Measured properties

formula, source, refractive index
"Ca0.81Sr0.19SiO3 (μ, along c)", lab-measured, 1.63
"NaAlSi3O8 (at 589 nm, high-temperature albite, middle principal value)", lab-measured, 1.532
"PbCu(AsO4)(OH) (at 589 nm, duftite, least principal value)", lab-measured, 2.03
"BaPd(OH)4(H2O) (orthorhombic, greatest principal value)", lab-measured, 1.745
"Ni (film, at 660 nm, evaporated)", lab-measured, 2.06
"Sb2S3 (at 589 nm, stibnite, least principal value)", lab-measured, 3.41
"MgCl2(H2O)6 (at 589 nm, monoclinic, least principal value, 298 K)", lab-measured, 1.495
"Be3Al2Si6O18 (at 589 nm, beryl, natural emerald, trace Cr, Emmaville Australia, along c)", lab-measured, 1.57
"SiO2 (at 589 nm, quartz (low, below 573 C), along c)", lab-measured, 1.5534
"KAlSi3O8 (C2/m, at 589 nm, orthoclase, natural gem with ilmenite and hematite exsolutions, least principal value)", lab-measured, 1.52
"Al2SiO5 (at 589 nm, andalusite, gem material, Brazil and Ceylon, greatest principal value)", lab-measured, 1.644
"Si (amorphous, film, at 1550 nm, waveguide core)", lab-measured, 3.5